Laboratory data

[experimental] Zn (along a, 293 K): linear thermal expansion coefficient = 13 10⁻⁶/K